Laboratory data

Al6Si2O13 (orthorhombic, along b, 573 to 1173 K) was studied experimentally, and its linear thermal expansion coefficient equals 7 10⁻⁶/K.

Ni (273 K) was studied experimentally, and its linear thermal expansion coefficient equals 13 10⁻⁶/K.

Ba0.5Sr0.5Co0.8Fe0.2O3 (cubic perovskite, oxygen-deficient (3-δ), approximate value) was studied experimentally, and its linear thermal expansion coefficient equals 20 10⁻⁶/K.

As measured, MgSiO3 (P21/c, clinoenstatite, 573 to 973 K) is found to have a linear thermal expansion coefficient of 14 10⁻⁶/K.

Pr2(Ni0.75Cu0.25)0.95Ga0.05O4 (I4/mmm, K2NiF4 type, may include chemical expansion, along a, 298 to 1284 K) was studied experimentally, and its linear thermal expansion coefficient equals 14 10⁻⁶/K.

(Nd0.2Sm0.2Eu0.2Y0.2Yb0.2)4Al2O9 (cuspidine, 300 to 1473 K) was studied experimentally, and its linear thermal expansion coefficient equals 7 10⁻⁶/K.

As measured, Au (293 to 1173 K) is found to have a linear thermal expansion coefficient of 17 10⁻⁶/K.

SiO2 (α-quartz, in the basal plane) was studied experimentally, and its linear thermal expansion coefficient equals 13 10⁻⁶/K.